Pb(Mg0.25Nb0.5Ti0.25)O3 (ceramic) | lab-measured | piezoelectric coefficient d31 -74 pC/N
KLiSO4 | lab-measured | piezoelectric coefficient d31 -2.4 pC/N
Pb0.85Ca0.09Sr0.06Ti0.94Fe0.06O3 (ceramic, poled at 6 kV/mm) | lab-measured | piezoelectric coefficient d31 -9 pC/N
BaTiO3 (tetragonal) | lab-measured | piezoelectric coefficient d31 -33 pC/N
AlN (298 K) | lab-measured | piezoelectric coefficient d31 -2 pC/N
BaZr0.2Ti0.8O3 (ceramic, magnitude, sign not printed; SPS at 1100 C, annealed at 1300 C) | lab-measured | piezoelectric coefficient d31 43 pC/N
Ag3AsS3 (proustite) | lab-measured | piezoelectric coefficient d31 -14 pC/N
Bi0.42Pb0.58Sc0.42Ti0.58O3 (rhombohedral perovskite, 623 K) | lab-measured | piezoelectric coefficient d31 -1500 pC/N
LiNbO3 (R3c) | lab-measured | piezoelectric coefficient d31 -1 pC/N
BaTiO3 | lab-measured | piezoelectric coefficient d31 -77 pC/N
Pb(Zn0.3333Nb0.6667)0.92Ti0.08O3 ([001]-poled, multidomain, effective 4mm symmetry, 298 K) | lab-measured | piezoelectric coefficient d31 -1460 pC/N
(Na0.8Cd0.2)NbO3 (ceramic) | lab-measured | piezoelectric coefficient d31 -80 pC/N
K0.5Na0.5NbO3 (doped with 0.5% Sr, magnitude only) | lab-measured | piezoelectric coefficient d31 30 pC/N
Ba0.88Pb0.12TiO3 (ceramic, poled) | lab-measured | piezoelectric coefficient d31 -43 pC/N
Pb0.5Ba0.5Nb2O6 (tungsten bronze, near this composition, peak value) | lab-measured | piezoelectric coefficient d31 -90 pC/N
BaTiO3 (ceramic, polarized, from industrial-grade raw materials) | lab-measured | piezoelectric coefficient d31 -47 pC/N
K0.5Na0.5NbO3 (ceramic, 298 K) | lab-measured | piezoelectric coefficient d31 -32 pC/N
LiH3(SeO3)2 (298 K) | lab-measured | piezoelectric coefficient d31 -18 pC/N